{"formula": "Ar (solid, isothermal, 77 K)", "source": "experimental", "bulk modulus [GPa]": 1.3}